## NH4Br (Pm-3m, CsCl type, ammonium ion centre to halide, for N-Br)
Measured results
bond length: 3.515 Å

## Ba1.14Mo8O16 (triclinic, Mo(1)-O(3), distorted clusters, for Mo-O)
Measured results
bond length: 1.931 Å

## RbAl(SO4)2(H2O)12 (6 equal neighbours, for Rb-O)
Measured results
bond length: 3.07 Å

## Zn2P2O7 (C2/c, α, mean over six-coordinated metal site, for Zn-O, 298 K)
Measured results
bond length: 2.09 Å

## Na2Zn3(Re6Se8(CN)6)2(H2O)24 (mean distance, for Re-Re)
Measured results
bond length: 2.627 Å

## K2Pt(CN)4Br0.30(H2O)3.2 (tetragonal, for Pt-Pt)
Measured results
bond length: 2.88 Å

## SbI3 (three closer neighbours, for Sb-I)
Measured results
bond length: 2.87 Å

## Mn7SiO12 (I41/acd, braunite, for Si-O)
Measured results
bond length: 1.62 Å